{"formula": "Ni", "source": "measured", "Young's modulus [GPa]": 207}
{"formula": "BeO (ceramic, 99.5% purity)", "source": "measured", "Young's modulus [GPa]": 345}
{"formula": "Si3N4 (ceramic, β, pressureless sintered, with sintering additives, not fully dense single phase, 298 K)", "source": "measured", "Young's modulus [GPa]": 294}
{"formula": "Cu (polycrystal, hard-drawn)", "source": "measured", "Young's modulus [GPa]": 117.21}
{"formula": "Mo (Im-3m, bcc)", "source": "measured", "Young's modulus [GPa]": 325}
{"formula": "Sb", "source": "measured", "Young's modulus [GPa]": 58}
{"formula": "Mo", "source": "measured", "Young's modulus [GPa]": 343.23}
{"formula": "Be (298 K)", "source": "measured", "Young's modulus [GPa]": 307.7}
{"formula": "Si3N4 (P63/m, ceramic, β, sintered)", "source": "measured", "Young's modulus [GPa]": 304}
{"formula": "TaC (Fm-3m, NaCl type)", "source": "measured", "Young's modulus [GPa]": 560}
{"formula": "Co (α (hcp))", "source": "measured", "Young's modulus [GPa]": 210}
{"formula": "Ti (P63/mmc, polycrystal, alpha (hcp), commercial purity, 773 K)", "source": "measured", "Young's modulus [GPa]": 72}
{"formula": "Co (polycrystal, sintered and forged, 99.9% Co, 473 K)", "source": "measured", "Young's modulus [GPa]": 196.13}
{"formula": "Si3N4 (ceramic, sintered, typical commercial, 3.13 g/cm3, 293 K)", "source": "measured", "Young's modulus [GPa]": 245}
{"formula": "HfC", "source": "measured", "Young's modulus [GPa]": 430}
{"formula": "ZrO2 (ceramic, sintered, approximate, 298 K)", "source": "measured", "Young's modulus [GPa]": 200}
{"formula": "C (amorphous, film, amorphous diamondlike carbon)", "source": "measured", "Young's modulus [GPa]": 759}
{"formula": "Ti (commercially pure, 298 K)", "source": "measured", "Young's modulus [GPa]": 107}
{"formula": "Ni (whisker, along whisker axis)", "source": "measured", "Young's modulus [GPa]": 210}
{"formula": "Pt0.697Ir0.303 (1073 K)", "source": "measured", "Young's modulus [GPa]": 216.1}
{"formula": "Al2O3 (whisker)", "source": "measured", "Young's modulus [GPa]": 427.5}
{"formula": "Al", "source": "measured", "Young's modulus [GPa]": 69.1}
{"formula": "Ti (293 K)", "source": "measured", "Young's modulus [GPa]": 115.7}
{"formula": "SiO2 (quartz)", "source": "measured", "Young's modulus [GPa]": 82.7}